Experimental results

## Al (polycrystal, for In, 673 to 873 K)
Experimental results
activation energy of diffusion: 27.6 kcal/mol

## NaAlSi2O6(H2O) (analcite, for H2O)
Experimental results
activation energy of diffusion: 17 kcal/mol